Experimental results

composition & method & second-harmonic coefficient [pm/V] \\
\hline
KNbO3 (d15) & experiment & -11 \\